Task: give the experimental result for CaCl2 (distorted rutile).
Answer: cohesive energy 290.7 kcal/mol

Q: What cohesive energy has been measured for BaS (298 K)?
A: 226 kcal/mol.

Q: What cohesive energy has been measured for Ag (heat of sublimation, 0 K)?
A: 69 kcal/mol.

Task: give the experimental result for Sn (tetragonal).
Answer: cohesive energy 76 kcal/mol

Q: What cohesive energy has been measured for Mg (sublimation heat at 0 K, 0 K)?
A: 36 kcal/mol.

Q: What cohesive energy has been measured for Ca (corrected to 0 K, 0 K)?
A: 39 kcal/mol.

Q: What cohesive energy has been measured for Au (enthalpy of formation of gaseous atoms, 298 K)?
A: 87.3 kcal/mol.

Q: What cohesive energy has been measured for Cr (heat of atomization, 300 K)?
A: 95 kcal/mol.

Q: What cohesive energy has been measured for CdI2 (P-3m1, CdI2 type)?
A: 126 kcal/mol.

Task: give the experimental result for Eu (heat of atomization at 298 K, 298 K).
Answer: cohesive energy 42 kcal/mol

Task: give the experimental result for Mg (heat of atomisation at 298 K, 298 K).
Answer: cohesive energy 35.1 kcal/mol

Q: What cohesive energy has been measured for Pt (heat of sublimation, 298 K)?
A: 127 kcal/mol.

Task: give the experimental result for Tb (standard sublimation enthalpy at 298 K, derived from high-temperature vapour data, 298 K).
Answer: cohesive energy 87.2 kcal/mol

Task: give the experimental result for P (sublimation enthalpy to monatomic gas, 298.15 K).
Answer: cohesive energy 75.62 kcal/mol

Task: give the experimental result for Ho (sublimation enthalpy at 25 C, 298 K).
Answer: cohesive energy 71.9 kcal/mol

Task: give the experimental result for W (Im-3m, bcc, heat of sublimation).
Answer: cohesive energy 203.2 kcal/mol